Measured properties

[lab-measured] U0.967Th0.033Be13 (polycrystal, 4.2 K): resistivity = 110 μΩ cm
[lab-measured] C (P63/mmc, graphite, natural crystals; synthetic graphite far higher, along c, 300 K): resistivity = 3000 μΩ cm
[lab-measured] Fe0.942Si0.058 (3Si-Fe wt%): resistivity = 50 μΩ cm
[lab-measured] Al (ideally pure element, intrinsic part, 295 K): resistivity = 2.74 μΩ cm
[lab-measured] TiN (Fm-3m, rock-salt, 298 K): resistivity = 13 μΩ cm
[lab-measured] Nb (annealed 1 h at 1500 C, about 99.9% purity, 298 K): resistivity = 14.69 μΩ cm
[lab-measured] Pt0.890W0.053Re0.057 (273 K): resistivity = 84 μΩ cm
[lab-measured] Pu (ε, bcc, high-temperature phase): resistivity = 114 μΩ cm
[lab-measured] TiB2 (probably sintered sample, 298 K): resistivity = 9 μΩ cm
[lab-measured] Gd (residual resistivity subtracted, 295 K): resistivity = 134 μΩ cm
[lab-measured] Mg2Al3: resistivity = 38 μΩ cm
[lab-measured] Ni0.7488Al0.2512 (polycrystal, nominal composition, includes residual resistivity 2.92 uohm cm, 300 K): resistivity = 28.1 μΩ cm